formula	unit cell (experimental)
La2Hf2O7 (Fm-3m, powder, defect fluorite, calcined at 800 °C, nanocrystalline)	a = 5.333 Å
TiN0.59 (Fm-3m, rock-salt (NaCl type), 37.1 at.% N, 298 K)	a = 4.219 Å
C (carbolite)	c = 10.62 Å
ScCoAl (P63/mmc, MgZn2 type)	a = 5.1 Å, c = 8.2 Å